## Tm (onset of sinusoidally modulated order)
Lab-measured results
Néel temperature: 56 K

## Cr1.8Al0.2O3
Lab-measured results
Néel temperature: 275 K

## NaOsO3 (metallic)
Lab-measured results
Néel temperature: 410 K

## USb (varies with specimen stoichiometry)
Lab-measured results
Néel temperature: 246 K

## NiTiO3
Lab-measured results
Néel temperature: 23 K

## Ba3Cu2O4Cl2 (Pmma)
Lab-measured results
Néel temperature: 20 K

## HoFeO3 (Fe ordering, for Fe)
Lab-measured results
Néel temperature: 647 K

## Fe0.99O
Lab-measured results
Néel temperature: 197 K

## Nd0.5Sr0.5MnO3 (ferromagnetic metal to charge-ordered antiferromagnetic insulator, on cooling)
Lab-measured results
Néel temperature: 155 K

## ErVO4 (I41/amd, zircon)
Lab-measured results
Néel temperature: 0.4 K

## CrPS4 (bulk, approximate)
Lab-measured results
Néel temperature: 40 K

## TmCu2Si2 (I4/mmm, ThCr2Si2 type, very flat susceptibility maximum; further anomaly at 7 K)
Lab-measured results
Néel temperature: 3 K

## TbFe0.8Co0.2O3
Lab-measured results
Néel temperature: 470 K

## NiCl2(H2O)4 (monoclinic)
Lab-measured results
Néel temperature: 2.99 K

## CrSBr (exfoliated bilayer, second sample)
Lab-measured results
Néel temperature: 149 K

## KMnF4(H2O) (canted antiferromagnet, weak ferromagnetism)
Lab-measured results
Néel temperature: 8.45 K

## EuNiO3 (monoclinically distorted perovskite, bulk compound)
Lab-measured results
Néel temperature: 205 K

## MnCl2(H2O)2 (three-dimensional ordering of chain compound)
Lab-measured results
Néel temperature: 6.9 K

## Mn2SnO4 (Fd-3m, spinel, slightly oxidised sample, mean Mn oxidation state 2.12)
Lab-measured results
Néel temperature: 58 K

## UIn3 (approximate value)
Lab-measured results
Néel temperature: 100 K

## FeMoO4 (high-pressure modification (triclinically distorted NiWO4 type))
Lab-measured results
Néel temperature: 45 K

## UNiCuSi2 (I4/mmm, ThCr2Si2 type)
Lab-measured results
Néel temperature: 162 K

## UPdIn (upper of two magnetic transitions)
Lab-measured results
Néel temperature: 21 K

## Pr0.95Mn1.05O3 (powder)
Lab-measured results
Néel temperature: 84 K